According to lab measurements, PrBa2(Cu0.97Fe0.03)3O6.1 (powder, Fe on Cu(2) site, quenched from 920 C, same field reported for all oxygen contents, for Fe, 298 K) has a hyperfine field of 270 kOe.
In the laboratory, Fe0.918C0.082 (martensite, Fe next-nearest neighbour to octahedral C, for Fe, 80 K) shows a hyperfine field of 331 kOe.
According to lab measurements, MnTiO3 (II, dilute Fe probe, for Fe, 4.2 K) has a hyperfine field of 85 kOe.
According to lab measurements, Fe3B7O13Br (trigonal boracite, site A, for Fe, 4.2 K) has a hyperfine field of 150 kOe.
According to lab measurements, CuFeS2 (chalcopyrite, tetragonal, for Fe, 80 K) has a hyperfine field of 365 kOe.
In the laboratory, Fe3C (single magnetic Fe site, for Fe) shows a hyperfine field of 208 kOe.
According to lab measurements, Yb2Fe14B (average over the Fe sites other than 8j2, for Fe, 298 K) has a hyperfine field of 250 kOe.
According to lab measurements, Bi0.8La0.2FeO3 (ceramic, sextet 2, spin-modulated structure, for Fe, 298 K) has a hyperfine field of 496.23 kOe.
According to lab measurements, Mn4N (ε, N site, parallel to magnetisation, for N, 70 K) has a hyperfine field of 40.9 kOe.
In the laboratory, Fe3O4 (Fe(III), A and B sites, for Fe, 85 K) shows a hyperfine field of 510 kOe.
According to lab measurements, GdFe2Si2 (transferred from Gd spins, for Fe, 4.2 K) has a hyperfine field of 10 kOe.
In the laboratory, FeB (orthorhombic, at 4.2 or 77 K, for Fe) shows a hyperfine field of 130 kOe.